Reported measurements

| formula | hole mobility [m²/(V s)], experimental |
|---|---|
| C (P63/mmc, 2.2e+18 carriers per cm³, graphite, majority holes, in the basal plane, Hall, 77 K) | 7.3 |
| PbSe | 0.092 |
| InSb (298 K) | 0.075 |
| SiC (F-43m, 3C, undoped, 300 K) | 0.005 |
| Bi2Te3 (hexagonal layered) | 0.049 |
| PbTe (Fm-3m, NaCl type, approximate value, 300 K) | 0.075 |
| CdS (300 K) | 0.002 |
| Ge (photoexcited holes under room-temperature background radiation, Cu-doped, donors 1.1e14, acceptors 2.5e15 cm-3, Hall, 8 K) | 8.7 |
| AlSb (300 K) | 0.03 |